Experimental results

Q: What unit cell has been measured for KAlSi3O8 (orthoclase, natural, Al/Si order index 19%)?
A: a = 8.56 Å, b = 13 Å, c = 7.19 Å.

Q: What unit cell has been measured for Al65Cu20Fe10Mn5 (one-dimensional quasicrystal, periodic direction, variant 1)?
A: a = 18.4 Å, c = 12 Å.

Q: What unit cell has been measured for NaF (cubic, 298 K)?
A: a = 4.63 Å.

Task: give the experimental result for Al2O3 (δ, tetragonal).
Answer: unit cell a = 7.97 Å, c = 23.5 Å